RbOs2O6 has an energy gap of 0 eV. It is a metal. What is the energy gap of yttrium orthophosphate? It is 8.1 eV.